Experimental results

Measurements on Nd2S3 (cubic) yield a microindentation hardness of 330 kgf/mm².

Measurements on YB12 (Fm-3m, UB12 type) yield a microindentation hardness of 2500 kgf/mm².

By experiment, one obtains for W (film, deposited at 600 °C, 298 K) a microindentation hardness of 720 kgf/mm².

By experiment, one obtains for NbSi2 (P6222, ceramic, C40, 100 g load, hot-pressed) a microindentation hardness of 1050 kgf/mm².

Measurements on TiB2 (film, CVD coating deposited at 900 C, 29 nm grain size) yield a microindentation hardness of 3700 kgf/mm².

Measurements on InSb0.95Te0.05 (F-43m, polycrystal, zincblende) yield a microindentation hardness of 228 kgf/mm².

By experiment, one obtains for InSb0.98Te0.02 (F-43m, polycrystal, zincblende) a microindentation hardness of 219 kgf/mm².

Measurements on ScB2 (ceramic, hot-pressed) yield a microindentation hardness of 1742 kgf/mm².

By experiment, one obtains for NbC (cubic) a microindentation hardness of 1961 kgf/mm².

By experiment, one obtains for HfSi2 (50 gf load) a microindentation hardness of 930 kgf/mm².

By experiment, one obtains for AgInSe2 a microindentation hardness of 230 kgf/mm².

Measurements on TiC0.79 (load 50 g) yield a microindentation hardness of 2570 kgf/mm².